- Fe2SiO4 (Pnma, olivine, Hill average of single-crystal constants, 298 K): Poisson's ratio (measured) 0.336
- Th (fcc, 298 K): Poisson's ratio (measured) 0.27